In the laboratory, Cu2BaSnS4 (trigonal, calculated from X-ray cell) shows a density of 4.582 g/cm³.

In the laboratory, Sm0.91Y0.09S shows a density of 5.78 g/cm³.

In the laboratory, Cu3(CO3)2(OH)2 (P21/c, azurite, measured specific gravity) shows a density of 3.77 g/cm³.

According to lab measurements, Al6Si2O13 (mullite) has a density of 3.17 g/cm³.

In the laboratory, AlN (ceramic, commercial tile, bulk density) shows a density of 3.23 g/cm³.

According to lab measurements, Ti(HPO4)2 (α) has a density of 2.44 g/cm³.

In the laboratory, Ag8SiS6 (directly measured, below X-ray density, 298 K) shows a density of 5.99 g/cm³.

According to lab measurements, Na2Mg3Al2Si8O22(OH)2 (C2/m, glaucophane) has a density of 2.91 g/cm³.

In the laboratory, UO2 (Fm-3m, fluorite, theoretical (fully dense)) shows a density of 10.96 g/cm³.

According to lab measurements, TaO2 (tetragonal) has a density of 10 g/cm³.

In the laboratory, CuInSe2 shows a density of 5.75 g/cm³.

According to lab measurements, Dy2(SO4)3(H2O)8 (X-ray density) has a density of 3.11 g/cm³.

In the laboratory, Zn3Pb3TeV2O14 (trigonal) shows a density of 6.343 g/cm³.

According to lab measurements, Al2O3 (film, wet anodic film) has a density of 3.1 g/cm³.

In the laboratory, Mn7(AsO4)2(OH)8 (allactite) shows a density of 3.83 g/cm³.

In the laboratory, Sn (β-Sn, tetragonal) shows a density of 7.31 g/cm³.